Cu3.66Zn0.34(OH)6Cl2 (Zn-paratacamite, Curie-Weiss fit 200-340 K) by measurement -> Curie-Weiss temperature -220 K
AlDyNi4 (P6/mmm, polycrystal, CaCu5 type) by measurement -> Curie-Weiss temperature 28 K
TmAg2In (Fm-3m, L2_1 (Heusler)) by measurement -> Curie-Weiss temperature -5 K
Er0.7Pr0.3 (polycrystal) by measurement -> Curie-Weiss temperature 29.6 K